As measured, CsMnF3 (for Mn) is found to have an effective paramagnetic moment of 6.15 μB.

MnPS3 (for Mn) was studied experimentally, and its effective paramagnetic moment equals 5.98 μB.

FeTe2 (marcasite, for Fe) was studied experimentally, and its effective paramagnetic moment equals 0.2 μB.

(NH4)2Mn(SO4)2(H2O)6 (for Mn) was studied experimentally, and its effective paramagnetic moment equals 5.86 μB.

RbFeCl3 (fit above 105 K, for Fe, along c) was studied experimentally, and its effective paramagnetic moment equals 6.09 μB.

NpB4 (P4/mbm, ThB4 type, approximate, for Np) was studied experimentally, and its effective paramagnetic moment equals 1.4 μB.

U5Ge3 (P63/mcm, Mn5Si3 type, approximate, for U) was studied experimentally, and its effective paramagnetic moment equals 3.6 μB.

Ba3NpO6 (for Np, 4 to 300 K) was studied experimentally, and its effective paramagnetic moment equals 0.49 μB.

As measured, (NH4)2MoCl5(H2O) (for Mo) is found to have an effective paramagnetic moment of 3.78 μB.

As measured, EuH1.86 (for Eu) is found to have an effective paramagnetic moment of 7 μB.

As measured, TmS (Fm-3m, NaCl structure, for Tm) is found to have an effective paramagnetic moment of 7.19 μB.

As measured, K2Mn(NO)(CN)5 (for Mn) is found to have an effective paramagnetic moment of 1.73 μB.

As measured, (NH4)2IrBr6 (approximate value, for Ir, 300 K) is found to have an effective paramagnetic moment of 2.09 μB.

As measured, DyCo2Ge2 (for Dy) is found to have an effective paramagnetic moment of 10.17 μB.

As measured, Tm (polycrystal, for Tm) is found to have an effective paramagnetic moment of 7.5 μB.

Gd7Rh3 (Curie-Weiss fit above 470 K, for Gd) was studied experimentally, and its effective paramagnetic moment equals 7.9 μB.